RhTa
Bandgap: 0 eV

LaRhSi₂
Bandgap: 0 eV